[experimental] Ag (polycrystal, for Mn, 883 to 1212 K): diffusion prefactor D0 = 4.29 cm²/s
[experimental] Si (neutral vacancy component, for B): diffusion prefactor D0 = 0.091 cm²/s
[experimental] Zn60.7Mg30.6Y8.7 (icosahedral quasicrystal, for Zn): diffusion prefactor D0 = 33 cm²/s
[experimental] Pb (for Pb, 450 to 600 K): diffusion prefactor D0 = 0.28 cm²/s
[experimental] Al (for Ge, 674 to 926 K): diffusion prefactor D0 = 0.481 cm²/s
[experimental] Ni (fcc, dilute limit, for D): diffusion prefactor D0 = 0.0042 cm²/s
[experimental] SiO2 (amorphous, film, ion implanted, N2, for As): diffusion prefactor D0 = 67.25 cm²/s
[experimental] Fe (Fm-3m, γ, approximate value, for Fe): diffusion prefactor D0 = 0.18 cm²/s
[experimental] InSb (F-43m, zinc blende, for Te, 573 to 773 K): diffusion prefactor D0 = 1.7e-07 cm²/s
[experimental] Si (for P, 1403 to 1678 K): diffusion prefactor D0 = 0.074 cm²/s
[experimental] AgI (α, for Cu): diffusion prefactor D0 = 0.00016 cm²/s
[experimental] Cu2O (singly charged copper vacancy term of two-term fit, to be multiplied by pO2^(1/8), for Cu): diffusion prefactor D0 = 0.00037 cm²/s
[experimental] Ni (fcc, self-diffusion, for Ni): diffusion prefactor D0 = 0.92 cm²/s
[experimental] Al (for Mg, 598 to 923 K): diffusion prefactor D0 = 0.0623 cm²/s
[experimental] GaAs (for Sn, 1073 to 1273 K): diffusion prefactor D0 = 1e-05 cm²/s
[experimental] Al (polycrystal, for Zn, 613 to 893 K): diffusion prefactor D0 = 0.27 cm²/s